Measured properties

Fe3(PO4)2(H2O)4 (P21/c, ludlamite) | lab-measured | density 3.19 g/cm³